HgBa2CaCu2O6 (Hg-1212) by measurement -> superconducting temperature 125 K
Tl2Ba2Ca2Cu3O10 (Tl-2223, treated in O2) by measurement -> superconducting temperature 124 K
Rh4Sc5Si10 (tP38) by measurement -> superconducting temperature 8.54 K
C (film, diamond, heavily boron-doped, resistive onset) by measurement -> superconducting temperature 7 K
La2CuO4.08 (Fmmm, powder) by measurement -> superconducting temperature 32 K
CaLaBa(Cu0.97Fe0.03)3O7 (P4/mmm, polycrystal, tetragonal, fresh sample) by measurement -> superconducting temperature 59 K
FeS (tetragonal) by measurement -> superconducting temperature 5 K
Re13W12 (P42/mnm, D8b) by measurement -> superconducting temperature 5.2 K
EuRbFe4As4 (P4/mmm, 1144-type, approximate) by measurement -> superconducting temperature 36 K
In0.25Sb0.75 (Pm-3m, simple cubic, metastable phase) by measurement -> superconducting temperature 4.1 K
LaRhSi3 (BaNiSn3 type) by measurement -> superconducting temperature 2.5 K
K3C60 (cubic) by measurement -> superconducting temperature 18 K